Values from experiment

| formula | cohesive energy [kJ/mol], measured |
|---|---|
| W (enthalpy of atomisation at 298 K, 298 K) | 860 |